For ZnSb, the gap is 0.56 eV. Sb2Te3 has a 0.3 eV gap.